- ThS1.029 (298.15 K): formation enthalpy (experimental) -96.9 kcal/mol
- UO3: formation enthalpy (experimental) -303.9 kcal/mol
- Fe3Si (Fm-3m, cubic): formation enthalpy (experimental) -20 kcal/mol
- NH4HSO4 (298 K): formation enthalpy (experimental) -244.83 kcal/mol
- CoSb3 (298 K): formation enthalpy (experimental) -16 kcal/mol
- NH4CNO (298 K): formation enthalpy (experimental) -73.5 kcal/mol
- FeS2 (298 K): formation enthalpy (experimental) -42.4 kcal/mol
- Cr2N (hexagonal close-packed (L'3), 298 K): formation enthalpy (experimental) -30.8 kcal/mol
- Sr3(PO4)2 (298 K): formation enthalpy (experimental) -985.4 kcal/mol
- CrCl2(H2O)4 (298 K): formation enthalpy (experimental) -384.5 kcal/mol
- CrF3 (298 K): formation enthalpy (experimental) -265.2 kcal/mol
- MnBr2 (298 K): formation enthalpy (experimental) -90.7 kcal/mol
- UO2Cl2 (298 K): formation enthalpy (experimental) -301.9 kcal/mol
- Cs2PuCl6 (298 K): formation enthalpy (experimental) -466.9 kcal/mol
- ZnO (298 K): formation enthalpy (experimental) -85.2 kcal/mol
- TlI (298 K): formation enthalpy (experimental) -31.1 kcal/mol
- Cu2Te: formation enthalpy (experimental) -8.2 kcal/mol
- Br2(H2O)10 (solid, 298 K): formation enthalpy (experimental) -700 kcal/mol
- Tb2O3 (298 K): formation enthalpy (experimental) -445.5 kcal/mol
- FeS (298.15 K): formation enthalpy (experimental) -24.2 kcal/mol
- Cu2O (cuprite, 298 K): formation enthalpy (experimental) -40.3 kcal/mol
- Be3N2 (β, 298 K): formation enthalpy (experimental) -136.5 kcal/mol
- WF6 (solid, referred to 298 K, above its melting point, 298 K): formation enthalpy (experimental) -418.2 kcal/mol
- CuSe2 (298 K): formation enthalpy (experimental) -10.3 kcal/mol
- FeCO3 (R-3c, siderite, 298 K): formation enthalpy (experimental) -172.4 kcal/mol
- BeS (298 K): formation enthalpy (experimental) -55.8 kcal/mol
- As2O3 (P21/c, claudetite, 298 K): formation enthalpy (experimental) -156.2 kcal/mol
- KNaUCl6 (298 K): formation enthalpy (experimental) -452 kcal/mol
- TiO2 (crystalline, 298 K): formation enthalpy (experimental) -218.4 kcal/mol
- NiI2 (298 K): formation enthalpy (experimental) -22.4 kcal/mol
- SiO2 (β-quartz (low-temperature quartz), 298 K): formation enthalpy (experimental) -217.75 kcal/mol
- ICl (298 K): formation enthalpy (experimental) -8.03 kcal/mol